Reported measurements

GaAs (direct, at zone centre, 300 K) | experimental | band gap 1.42 eV
PbS (298 K) | experimental | band gap 0.41 eV
Na2SrGeS4 (trigonal) | experimental | band gap 3.8 eV
SiO2 (amorphous, film, approximate, thermally grown oxide) | experimental | band gap 9.0 eV